Laboratory data

In the laboratory, Ni (2p3/2, ion etched, for Ni) shows a core-level binding energy of 852.7 eV.

According to lab measurements, V2O5 (V 3p, for V) has a core-level binding energy of 40 eV.

In the laboratory, Er (3p1/2, for Er) shows a core-level binding energy of 2006 eV.

According to lab measurements, BaO (film, 3d5/2, for Ba) has a core-level binding energy of 778.8 eV.

In the laboratory, Au (film, 4f7/2, for Au) shows a core-level binding energy of 83.8 eV.

According to lab measurements, Sr2FeMoO6 (powder, double perovskite, 3d3/2, Mo5+ component, unannealed, slightly oxygen-deficient, for Mo) has a core-level binding energy of 233.98 eV.

In the laboratory, Te (3d5/2, for Te) shows a core-level binding energy of 572 eV.

According to lab measurements, YFe2 (2p3/2, relative to Fermi level, for Fe) has a core-level binding energy of 706.8 eV.

In the laboratory, Cs (Im-3m, (110) face, bcc, 5p, bulk component, for Cs) shows a core-level binding energy of 11.83 eV.

In the laboratory, V2GeC (1s, for C) shows a core-level binding energy of 282 eV.

According to lab measurements, DyVO4 (3d5/2, for Dy) has a core-level binding energy of 1296.7 eV.

In the laboratory, WO2 (film, 4f7/2, in passive film on Ni superalloy, for W) shows a core-level binding energy of 33.8 eV.